{"formula": "NaCuO2", "source": "measured", "monoclinic angle β [°]": 120.78}
{"formula": "Mg(NO3)2(H2O)6 (monoclinic)", "source": "measured", "monoclinic angle β [°]": 93}
{"formula": "MnF3 (powder, monoclinic, VF3 type, 291 K)", "source": "measured", "monoclinic angle β [°]": 92.74}
{"formula": "LiCrP2O7", "source": "measured", "monoclinic angle β [°]": 109}
{"formula": "MgDy4S7 (Y5S7 type)", "source": "measured", "monoclinic angle β [°]": 105.55}
{"formula": "Be2AsO4(OH)(H2O)4 (bearsite)", "source": "measured", "monoclinic angle β [°]": 98.4}
{"formula": "Ca(Al2Si4)O12(H2O)4 (laumontite)", "source": "measured", "monoclinic angle β [°]": 110.5}
{"formula": "Be2(PO4)(OH)(H2O)4 (moraesite)", "source": "measured", "monoclinic angle β [°]": 97.68}
{"formula": "AgNbO3 (monoclinic perovskite type)", "source": "measured", "monoclinic angle β [°]": 90.57}
{"formula": "CaSrV2O6(OH)2(H2O)3 (delrioite)", "source": "measured", "monoclinic angle β [°]": 102.5}
{"formula": "Li8Ga2Sb2O12 (monoclinic)", "source": "measured", "monoclinic angle β [°]": 109.38}
{"formula": "Cd2.85Mg0.15(PO4)2 (β-Zn3(PO4)2 type)", "source": "measured", "monoclinic angle β [°]": 120.85}
{"formula": "KMnF4(H2O) (powder, 100 K)", "source": "measured", "monoclinic angle β [°]": 104.42}
{"formula": "Yb2O3 (B-type)", "source": "measured", "monoclinic angle β [°]": 100.17}
{"formula": "ZrF4 (monoclinic)", "source": "measured", "monoclinic angle β [°]": 94.52}
{"formula": "NO2NH2", "source": "measured", "monoclinic angle β [°]": 112.4}
{"formula": "HoCrS3 (monoclinic)", "source": "measured", "monoclinic angle β [°]": 95.1}
{"formula": "Na3MnCO3PO4 (sidorenkite)", "source": "measured", "monoclinic angle β [°]": 90.12}
{"formula": "Cu4SnS4 (α, monoclinic)", "source": "measured", "monoclinic angle β [°]": 100.8}
{"formula": "CsCe(SO4)2(H2O)4", "source": "measured", "monoclinic angle β [°]": 94.49}
{"formula": "Li2SO4", "source": "measured", "monoclinic angle β [°]": 107.5}
{"formula": "BeNaPO4 (beryllonite)", "source": "measured", "monoclinic angle β [°]": 90}
{"formula": "Cd0.66Mn2.34Fe(PO4)3 (alluaudite type)", "source": "measured", "monoclinic angle β [°]": 115.2}
{"formula": "BaFeO2.5 (monoclinic)", "source": "measured", "monoclinic angle β [°]": 98.74}